Measured properties

- Ti (mean over 0-100 °C, 273 to 373 K): heat capacity (measured) 24.9 J/(mol K)
- C (diamond, natural, 298 K): heat capacity (measured) 6.25 J/(mol K)